Laboratory data

## CaMgSiO4 (olivine, shortest, M(2)-O(3), for Ca-O)
Lab-measured results
bond length: 2.289 Å

## RbO3 (within ozonide ion, for O-O)
Lab-measured results
bond length: 1.343 Å

## Mg2Si (Fm-3m, fluorite type, for Mg-Si)
Lab-measured results
bond length: 2.76 Å

## Y2Ti2O7 (Fd-3m, pyrochlore, shorter of two Y-O distances, for Y-O)
Lab-measured results
bond length: 2.185 Å